Measured properties

## Bi (from galvanomagnetic data, in the basal plane, 300 K)
Lab-measured results
hole mobility: 0.77 m²/(V s)

## PbSe (Fm-3m, NaCl type, approximate value, 300 K)
Lab-measured results
hole mobility: 0.15 m²/(V s)

## C (P63/mmc, 7.2e+18 carriers per cm³, graphite, majority holes, in the basal plane, Hall, 300 K)
Lab-measured results
hole mobility: 0.99 m²/(V s)

## ZnS
Lab-measured results
hole mobility: 0.005 m²/(V s)

## Ge (photoexcited holes under room-temperature background radiation, Cu-doped, donors 1.7e13, acceptors 2.2e15 cm-3, Hall, 8 K)
Lab-measured results
hole mobility: 15.5 m²/(V s)

## GeTe (rhombohedral (distorted NaCl), approximate value, 300 K)
Lab-measured results
hole mobility: 0.013 m²/(V s)

## SnTe (7.2e+19 carriers per cm³, p-type, Sn-diffused anneal, Hall, 77 K)
Lab-measured results
hole mobility: 0.32 m²/(V s)

## GaSb (intrinsic, 300 K)
Lab-measured results
hole mobility: 0.1 m²/(V s)